Laboratory data

composition, source, reflectance [%]
"FeS2 (Pa-3, at 620 nm, pyrite, specimen b)", measured, 55
"MnS (Fm-3m, at 470 nm, alabandite)", measured, 24
"Pd4Cu3Zn (at 650 nm, bortnikovite, tetragonal, natural mineral with minor Pt and Fe)", measured, 65
"Ni2FeAs2 (at 400 nm, oregonite)", measured, 42
"Ag2S (P21/c, at 540 nm, acanthite)", measured, 31
ZnO (at 2500 nm), measured, 11
"TlI (at 154200 nm, reststrahlen peak maximum, 298 K)", measured, 75
"Ni9BiTeS8 (P4/mmm, at 650 nm, tellurohauchecornite, R1, lower value of anisotropic polished section)", measured, 48
"NiS (at 400 nm, millerite, unpolarised, mean over natural ore grains)", measured, 24
"Fe3O4 (Fd-3m, magnetite, orange light, polished section)", measured, 21
"Pd3Pb2 (P63/mmc, at 440 nm, plumbopalladinite, NiAs type, Rp, lesser principal reflectance, natural mineral)", measured, 46
"Zn (at 650 nm, mechanically polished)", measured, 74
"Ir (at 9000 nm, polished, near-normal incidence)", measured, 96
"Ag3Mn2Pb4Sb7As4S24 (P21/c, at 471.1 nm, oyonite, Rmin, polarized, in air)", measured, 34
"Al (film, at 600 nm, normal incidence, mirror coating)", measured, 91
"Pb4(CO3)Cl6(H2O) (at 470 nm, barstowite, polished section, higher of two anisotropic values)", measured, 14
Rh (at 700 nm), measured, 79
"Ag4MnSb2S6 (P21/c, at 580 nm, samsonite, R2, higher value of anisotropic polished section)", measured, 29
"MnS (Fm-3m, at 640 nm, alabandite)", measured, 22
"NiAs (P63/mmc, niccolite, orange light, in the basal plane)", measured, 57
"SiO2 (at 589.3 nm, quartz)", measured, 4.6
"Pd4Sb3 (at 589 nm, ungavaite, R2, in air)", measured, 58
Ag (at 193 nm), measured, 23
"Rh (film, at 5000 nm, evaporated film)", measured, 94